Experimental results

By experiment, one obtains for FeCO3 (siderite) a formation enthalpy of -750 kJ/mol.
By experiment, one obtains for NiAl a formation enthalpy of -121 kJ/mol.
Measurements on NiBr2 (298 K) yield a formation enthalpy of -212 kJ/mol.
By experiment, one obtains for FeO (Fm-3m, wustite, NaCl type, 298 K) a formation enthalpy of -266 kJ/mol.
Measurements on Ga2O3 yield a formation enthalpy of -1100 kJ/mol.
By experiment, one obtains for FeSO4(H2O)7 (monoclinic, 298 K) a formation enthalpy of -3010 kJ/mol.
Measurements on FeCr2O4 yield a formation enthalpy of -1410 kJ/mol.
By experiment, one obtains for UO2(NO3)2 (298 K) a formation enthalpy of -1380 kJ/mol.
By experiment, one obtains for FeBr2(NH3)2 (298 K) a formation enthalpy of -508 kJ/mol.
Measurements on Sb2O3 (orthorhombic, 298 K) yield a formation enthalpy of -706 kJ/mol.
By experiment, one obtains for CuBr2 (298 K) a formation enthalpy of -142 kJ/mol.
Measurements on PtI4 (298 K) yield a formation enthalpy of -73 kJ/mol.
Measurements on PuCd4 (extrapolated to 298 K from about 490-641 K, 298 K) yield a formation enthalpy of -155 kJ/mol.
Measurements on CaBr2 (298 K) yield a formation enthalpy of -683 kJ/mol.
By experiment, one obtains for MgO (Fm-3m, periclase, internally consistent dataset, optimised value, 298 K) a formation enthalpy of -602 kJ/mol.
By experiment, one obtains for La2O3 (P-3m1, A-type, 298 K) a formation enthalpy of -1790 kJ/mol.